Hg3Zr
Band gap: 0 eV

Zr5Re24
Band gap: 0 eV